Values from experiment

Li6PS5I (F-43m, polycrystal, argyrodite, annealed after ball milling, for Li) | measured | activation energy of ionic conduction 0.25 eV
NaCl (intrinsic, from fit with prefactor proportional to 1/T, 823 to 953 K) | measured | activation energy of ionic conduction 2 eV
Li3.05Nd3Te1.95Sb0.05O12 (Ia-3d, polycrystal, garnet, approximate, composition independent, for Li) | measured | activation energy of ionic conduction 0.6 eV
La0.85Tb0.15NbO4 (I41/a, ceramic, tetragonal scheelite, total conductivity (grain plus grain boundary), wet air, above 500 C, from ln(sigma T), for H) | measured | activation energy of ionic conduction 0.53 eV
(ZrO2)0.9(Yb2O3)0.1 (total conductivity in air, for O, 923 to 1093 K) | measured | activation energy of ionic conduction 1 eV
RbCl (intrinsic, vacancy contribution, for Rb) | measured | activation energy of ionic conduction 1.9 eV
Zr0.9Y0.1O1.95 (Fm-3m, fluorite, approximate value, about 10% Y on Zr sites, for O) | measured | activation energy of ionic conduction 1 eV
La1.54Sr0.46Ga3O7.27 (melilite, approximate, total conductivity, below 400 °C, for O) | measured | activation energy of ionic conduction 0.85 eV
PbF2 (ceramic, β, for F) | measured | activation energy of ionic conduction 0.45 eV